Experimental results

compound & method & monoclinic angle β [°] \\
\hline
Cr2P2O7 (basic-structure cell of incommensurately modulated phase, 298 K) & experiment & 108.61 \\
SiO2 (α-moganite) & experiment & 90.38 \\
Na3Mo2P2O11(OH)(H2O)2 & experiment & 108.84 \\
Na2CrF4 (Na2CuF4 type) & experiment & 87.2 \\
Li0.9Mo6O17 & experiment & 90.59 \\
FeSbTe (arsenopyrite type, 298 K) & experiment & 114.1 \\
YSiO2N (H'-phase, α-wollastonite type, monoclinic (pseudo-hexagonal)) & experiment & 90.76 \\
CaB6O10(H2O)5 (gowerite) & experiment & 91 \\
F (α, below -227.6 °C) & experiment & 102.17 \\
PmPO4 (monazite) & experiment & 104.28 \\
BaAl3(PO4)(PO3OH)(OH)6 (gorceixite) & experiment & 125.21 \\
Pd13In5.25Sb3.75 (τ2, monoclinic) & experiment & 123.83 \\
Pb3Sb8S15 (fülöppite) & experiment & 94.71 \\
CaSO4(H2O)2 (gypsum) & experiment & 114.09 \\
In4(P2S6)3 (low-temperature monoclinic) & experiment & 107.67 \\
Pr2Si2O7 (powder, type G (pseudo-orthorhombic, P21/n)) & experiment & 90 \\